Experimental results

NiCrO3 (R-3c, powder, corundum, high-temperature Curie-Weiss fit) by measurement -> Curie-Weiss temperature -870 K
(Mo0.2Pd0.8)0.99Fe0.01 (fcc, 1% Fe dissolved in the alloy, Curie-Weiss fit after subtracting host susceptibility) by measurement -> Curie-Weiss temperature 0 K
FeCO3 by measurement -> Curie-Weiss temperature -14 K
DyAlO3 (powder, Curie-Weiss fit from 310 K to about 600 K) by measurement -> Curie-Weiss temperature -40 K
Er (P63/mmc, hcp, polycrystal or average) by measurement -> Curie-Weiss temperature 42.2 K
MnCo2O4 (fit above 300 K) by measurement -> Curie-Weiss temperature -380 K
Cs2TbO3 (Cs2PbO3 type) by measurement -> Curie-Weiss temperature -64 K
(Rh0.75Ru0.25)0.99Fe0.01 (from excess susceptibility of dilute Fe) by measurement -> Curie-Weiss temperature -17 K
TlMnF3 by measurement -> Curie-Weiss temperature -125 K
Cr(NH3)2SO4 by measurement -> Curie-Weiss temperature -32 K
MnCo0.99Zr0.01Ge (P63/mmc, hexagonal Ni2In-type) by measurement -> Curie-Weiss temperature 308 K
YbPt2Si2 by measurement -> Curie-Weiss temperature -180 K
Fe0.02TaSe2 (powder, 3R) by measurement -> Curie-Weiss temperature -9 K
CaUF6 by measurement -> Curie-Weiss temperature -101 K
Ti0.333Fe0.242Al0.425 by measurement -> Curie-Weiss temperature -20 K
NaTiSi2O6 (pyroxene, monoclinic, Curie-Weiss fit at high temperature) by measurement -> Curie-Weiss temperature -255 K
SmOs2Si2 by measurement -> Curie-Weiss temperature 12 K
TbMn2O5 (easy axis, Curie-Weiss fit 5-75 K, along a) by measurement -> Curie-Weiss temperature -2.9 K
NdCuSi (P6/mmm, AlB2 type) by measurement -> Curie-Weiss temperature -45 K
Cr(NH3)6I2 by measurement -> Curie-Weiss temperature 0 K
CsMg0.92Mn0.08Br3 (Curie-Weiss fit 77-297 K) by measurement -> Curie-Weiss temperature -17 K
Dy (P63/mmc, α (hcp), polycrystal or directional average) by measurement -> Curie-Weiss temperature 153 K
DyAg2In (Fm-3m, L2_1 (Heusler)) by measurement -> Curie-Weiss temperature -20 K
CrCl3 by measurement -> Curie-Weiss temperature 24 K
Pr by measurement -> Curie-Weiss temperature -21 K
YbPd2Sn (Fm-3m, L2_1 (Heusler)) by measurement -> Curie-Weiss temperature -4.3 K
GdP by measurement -> Curie-Weiss temperature -2 K
Ho0.2Gd0.8Al2 by measurement -> Curie-Weiss temperature 142 K
Ni0.533Pt0.467 (chemically disordered) by measurement -> Curie-Weiss temperature 136 K
ReCl4 (fit over 220-300 K) by measurement -> Curie-Weiss temperature -108 K
PrCu4Al (P6/mmm, CaCu5 type) by measurement -> Curie-Weiss temperature -9.3 K
Y3Fe5O12 (amorphous, flash evaporated) by measurement -> Curie-Weiss temperature -523 K